What is the gap of Cd₄SiSe₆? It is about 1.95 eV.

CdCr₂Se₄'s gap is 1.3 eV.